CsInSn2S6 is characterized by a band gap of around 2.47 eV. Na4SnSe4 possesses a band gap of approximately 2.17 eV.